Values from experiment

Measurements on Al2O3 (α (corundum), 298 to 1473 K) yield a linear thermal expansion coefficient of 9.5 10⁻⁶/K.